{"formula": "Pb0.8513Tl0.1487 (77 K)", "source": "lab-measured", "elastic constant C11 [GPa]": 51}
{"formula": "Nb3Sn (24.5 at.% Sn, 300 K)", "source": "lab-measured", "elastic constant C11 [GPa]": 254}
{"formula": "Al (Fm-3m, fcc)", "source": "lab-measured", "elastic constant C11 [GPa]": 114}
{"formula": "Cu0.81Zn0.19 (Fm-3m, A1, adiabatic, 298 K)", "source": "lab-measured", "elastic constant C11 [GPa]": 159}
{"formula": "ZrC (cubic, 298 K)", "source": "lab-measured", "elastic constant C11 [GPa]": 472}
{"formula": "KBr (extrapolated to 0 K, 0 K)", "source": "lab-measured", "elastic constant C11 [GPa]": 42}
{"formula": "BaTiO3 (tetragonal, 298 K)", "source": "lab-measured", "elastic constant C11 [GPa]": 243}
{"formula": "Ag0.3Zn0.7 (hcp)", "source": "lab-measured", "elastic constant C11 [GPa]": 130}
{"formula": "Na0.44Ca0.56Al1.56Si2.44O8 (plagioclase, twinned natural crystal, treated as monoclinic)", "source": "lab-measured", "elastic constant C11 [GPa]": 99}
{"formula": "ZnSe (F-43m, cubic ZnS structure)", "source": "lab-measured", "elastic constant C11 [GPa]": 81}
{"formula": "NaI", "source": "lab-measured", "elastic constant C11 [GPa]": 30}
{"formula": "Sr(NO3)2 (cubic, 293 K)", "source": "lab-measured", "elastic constant C11 [GPa]": 43}
{"formula": "Y3Al5O12 (Ia-3d, garnet, 300 K)", "source": "lab-measured", "elastic constant C11 [GPa]": 334}
{"formula": "CdTe", "source": "lab-measured", "elastic constant C11 [GPa]": 52}
{"formula": "SrCO3 (strontianite (aragonite type), 298 K)", "source": "lab-measured", "elastic constant C11 [GPa]": 151}
{"formula": "NaCl (4 K)", "source": "lab-measured", "elastic constant C11 [GPa]": 58}